{"formula": "Si (indirect, from dissociative diffusion of Ni, for Si, 973 to 1173 K)", "source": "experimental", "activation energy of diffusion [eV]": 4.5}